[lab-measured] PrGaO3: melting point = 1680 °C
[lab-measured] CrB: melting point = 2000 °C
[lab-measured] K2Hg3Ge2S8 (incongruent, approximate): melting point = 576 °C
[lab-measured] Al2TiO5 (pseudobrookite type): melting point = 1860 °C
[lab-measured] H3BO3: melting point = 171 °C
[lab-measured] Cs (approximate): melting point = 29 °C
[lab-measured] Nb (polycrystal, bcc, reactor grade, unalloyed): melting point = 2470 °C
[lab-measured] SOBr2: melting point = -50 °C